[lab-measured] Rb (film, at 578 nm): extinction coefficient = 1.19
[lab-measured] TiO2 (film, at 650 nm, evaporated layer): extinction coefficient = 0.01